Values from experiment

Ti (polycrystal, beta, high-energy term of two-exponential fit, for Co, 1173 to 1873 K) was studied experimentally, and its diffusion prefactor D0 equals 2 cm²/s.

Be (for Be, along c, 836 to 1321 K) was studied experimentally, and its diffusion prefactor D0 equals 0.62 cm²/s.

As measured, Ge (for Ag, 983 to 1173 K) is found to have a diffusion prefactor D0 of 0.044 cm²/s.

As measured, Fe (fcc, for Be, 1373 to 1623 K) is found to have a diffusion prefactor D0 of 0.1 cm²/s.

As measured, Fe0.562Ni0.438 (for Fe, 1173 to 1473 K) is found to have a diffusion prefactor D0 of 1.2 cm²/s.

U0.9Nb0.1 (chemical interdiffusion, for Nb, 1073 to 1269 K) was studied experimentally, and its diffusion prefactor D0 equals 2.4e-07 cm²/s.

As measured, Fe0.48Al0.52 (polycrystal, for Fe) is found to have a diffusion prefactor D0 of 60 cm²/s.

As measured, Zr (for H) is found to have a diffusion prefactor D0 of 0.0042 cm²/s.

As measured, Fe (Im-3m, α (bcc), 4.5-7.1 wt% Si, for Si, 1368 to 1620 K) is found to have a diffusion prefactor D0 of 0.44 cm²/s.

Si (singly negative vacancy component, for Sb) was studied experimentally, and its diffusion prefactor D0 equals 15 cm²/s.

As measured, Zr0.48Nb0.52C0.8 (for C, 2500 to 3100 K) is found to have a diffusion prefactor D0 of 0.84 cm²/s.

InSb (for Cu, 503 to 763 K) was studied experimentally, and its diffusion prefactor D0 equals 3e-05 cm²/s.

Co0.0003Ni0.9997 (polycrystal, contains 0.1-0.2 Mg, for Ni, 1423 to 1663 K) was studied experimentally, and its diffusion prefactor D0 equals 1.39 cm²/s.

As measured, Au (for Sn) is found to have a diffusion prefactor D0 of 0.041 cm²/s.

As measured, Ti (Im-3m, polycrystal, β, lower-energy term of two listed, for Ni, 1198 to 1873 K) is found to have a diffusion prefactor D0 of 0.0092 cm²/s.

Zr (β, low-energy term of two-exponential fit, for Ce, 1153 to 1873 K) was studied experimentally, and its diffusion prefactor D0 equals 0.032 cm²/s.

AgCl (for Li, 523 to 673 K) was studied experimentally, and its diffusion prefactor D0 equals 10.8 cm²/s.

Al (for Cu) was studied experimentally, and its diffusion prefactor D0 equals 0.25 cm²/s.

Ge (interstitial component, for Ag, 973 to 1173 K) was studied experimentally, and its diffusion prefactor D0 equals 0.044 cm²/s.

Li (bcc, second term of two-exponential fit, for Li) was studied experimentally, and its diffusion prefactor D0 equals 95 cm²/s.

As measured, Si (intrinsic doping conditions, single Arrhenius fit, for As) is found to have a diffusion prefactor D0 of 9.17 cm²/s.

As measured, CoO (self-diffusion in Co-deficient oxide at 0.2 atm O2, tracer value divided by correlation factor 0.78, for Co) is found to have a diffusion prefactor D0 of 0.0052 cm²/s.

V (polycrystal, for O, 343 to 463 K) was studied experimentally, and its diffusion prefactor D0 equals 0.013 cm²/s.

As measured, Al (chemical diffusion, alpha-phase solid solution, for Li, 673 to 873 K) is found to have a diffusion prefactor D0 of 0.155 cm²/s.

Fe (Fm-3m, polycrystal, γ, for C, 1073 to 1673 K) was studied experimentally, and its diffusion prefactor D0 equals 0.15 cm²/s.

As measured, Ti (polycrystal, β, for Pu, 1173 to 1400 K) is found to have a diffusion prefactor D0 of 1.4e-06 cm²/s.

Fe (γ, for Be, 1373 to 1623 K) was studied experimentally, and its diffusion prefactor D0 equals 0.33 cm²/s.

Ti (polycrystal, β, for Sc, 1192 to 1563 K) was studied experimentally, and its diffusion prefactor D0 equals 0.0021 cm²/s.

As measured, Nb (dilute alpha-phase solution, for D) is found to have a diffusion prefactor D0 of 0.00054 cm²/s.

As measured, Tl2Se (polycrystal, in vacuum, for Se, 423 to 573 K) is found to have a diffusion prefactor D0 of 2.2e-05 cm²/s.

As measured, Fe (for S, 1473 to 1623 K) is found to have a diffusion prefactor D0 of 1.35 cm²/s.

As measured, Y (polycrystal, α, combined data, recalculated, for C, 1273 to 1733 K) is found to have a diffusion prefactor D0 of 17000 cm²/s.